Values from experiment

As measured, Ba2NaNb5O15 (at 532 nm, least principal value) is found to have a refractive index of 2.256.
As measured, Y2O3 (film, at 550 nm, wavelength approximate) is found to have a refractive index of 1.87.
As measured, LiF (at 632.8 nm) is found to have a refractive index of 1.392.
SiO2 (at 589 nm, cristobalite) was studied experimentally, and its refractive index equals 1.486.
As measured, MnTiO3 (R-3, at 589 nm, pyrophanite, in the basal plane) is found to have a refractive index of 2.48.
CaSO4 (Cmcm, at 656.3 nm, anhydrite, middle principal value) was studied experimentally, and its refractive index equals 1.5731.
As measured, WSe2 (2H, at the A1 exciton peak, approximate, in the basal plane, 117 K) is found to have a refractive index of 6.9.
CsLa(SO4)2(H2O)4 (P21/c, at 435 nm, middle principal value) was studied experimentally, and its refractive index equals 1.548.
Rb2Mg(SO4)2(H2O)6 (at 718 nm, least principal value) was studied experimentally, and its refractive index equals 1.4633.
NaCl (Fm-3m, at 10000 nm, rock salt, relative to air, 293 K) was studied experimentally, and its refractive index equals 1.4948.
As measured, KAlSi3O8 (P1, at 589 nm, microcline, greatest principal value) is found to have a refractive index of 1.5263.
C70 (at 385 nm) was studied experimentally, and its refractive index equals 1.99.
BaSO4 (Pnma, at 589 nm, baryte, middle principal value, 293 K) was studied experimentally, and its refractive index equals 1.6371.
MgF2 (film, nominal value for optical coatings) was studied experimentally, and its refractive index equals 1.38.
Ca4Al6Si6O24CO3 (at 589 nm, meionite, least principal value) was studied experimentally, and its refractive index equals 1.559.
NaAuCl4(H2O)2 (at 589 nm, least principal value, 298 K) was studied experimentally, and its refractive index equals 1.545.